Laboratory data

- YBa2Cu3O7 (film, zero resistance, 1.5 um melt-textured film on (100) YSZ, contains 2:1:1 phase): superconducting temperature (experimental) 87.6 K